Values from experiment

[experimental] Cr2N (film, ion-plated hard coating): Vickers hardness = 3200 kgf/mm²
[experimental] SiC (ceramic, β, pressureless-sintered dense commercial ceramic): Vickers hardness = 3100 kgf/mm²